{"formula": "W (wire, 293 to 373 K)", "source": "experimental", "linear thermal expansion coefficient [10⁻⁶/K]": 4.4}